Experimental results

Experiment gives Ca3Al2(SiO4)1.74(H4O4)1.28 (hibschite, garnet, 298 K) an elastic constant C44 of 63.9 GPa.
Experiment gives TiB2 an elastic constant C44 of 250 GPa.
Experiments find that KH2PO4 (tetragonal) has an elastic constant C44 of 13 GPa.
Experiments find that Al5.1Li3Cu (icosahedral quasicrystal, 298 K) has an elastic constant C44 of 35 GPa.
Experiments find that Al2O3 (trigonal, 300 K) has an elastic constant C44 of 147.39 GPa.
Experiment gives Mg0.8Fe0.2SiO3 (orthorhombic pyroxene, 298 K) an elastic constant C44 of 81.8 GPa.
Experiment gives Mg (hexagonal close-packed, shear modulus in slip system, equal to 1/s44) an elastic constant C44 of 16.67 GPa.
Experiments find that Si (cubic, 298 K) has an elastic constant C44 of 79.6 GPa.
Experiments find that KF (Fm-3m, rock salt) has an elastic constant C44 of 12.8 GPa.
Experiments find that Lu (P63/mmc, hcp, adiabatic, 300 K) has an elastic constant C44 of 26.79 GPa.
Experiments find that Ba0.4Na0.2NbO3 (mm2) has an elastic constant C44 of 66.5 GPa.
Experiments find that C (P63/mmc, graphite) has an elastic constant C44 of 3.84 GPa.
Experiment gives Au0.9028Ni0.0972 (Fm-3m, A1, adiabatic, 298 K) an elastic constant C44 of 44.97 GPa.
Experiment gives Bi4Ge3O12 (298 K) an elastic constant C44 of 43.6 GPa.
Experiment gives Mg1.8Fe0.2SiO4 (olivine, 1100 K) an elastic constant C44 of 53.47 GPa.
Experiments find that SiC (6H, mixed polytype specimen, predominantly 6H, 298 K) has an elastic constant C44 of 168 GPa.
Experiments find that Rb (140 K) has an elastic constant C44 of 1.8 GPa.
Experiment gives ZnSe (cubic) an elastic constant C44 of 44.1 GPa.
Experiments find that FeCl3C6.87 (stage 1 graphite intercalation compound, HOPG-based, c-axis oriented) has an elastic constant C44 of 1.5 GPa.
Experiment gives Cr (Im-3m, bcc) an elastic constant C44 of 100 GPa.
Experiments find that O2 (γ-O, 54.4 K) has an elastic constant C44 of 0.275 GPa.
Experiments find that Ta (bcc) has an elastic constant C44 of 82 GPa.
Experiment gives Ta (100 K) an elastic constant C44 of 86.09 GPa.
Experiment gives FeCl3C6.87 (stage 1 FeCl3-intercalated graphite, made from HOPG) an elastic constant C44 of 1.5 GPa.